composition & method & unit cell \\
\hline
NpOS (P4/nmm, PbFCl type) & experiment & c = 6.623 Å \\
Cu3(OH)2(CO3)2 (azurite) & experiment & a = 4.97 Å, b = 5.84 Å, c = 10.29 Å \\
Al4Si4O10(OH)8 (kaolinite) & experiment & a = 5.15 Å, b = 8.95 Å, c = 7.39 Å \\
InLa3Sn0.5S7 (hexagonal) & experiment & a = 10.299 Å, c = 6.092 Å \\
Ti5Si3 (P63/mcm, Mn5Si3 type) & experiment & c = 5.114 Å \\
V2O5 & experiment & a = 11.52 Å, b = 4.37 Å, c = 3.56 Å \\
Cr (Im-3m, bcc, 298 K) & experiment & a = 2.884 Å \\
La0.48Pr0.02Ca0.5MnO3 (polycrystal) & experiment & a = 5.412 Å, b = 7.645 Å, c = 5.44 Å \\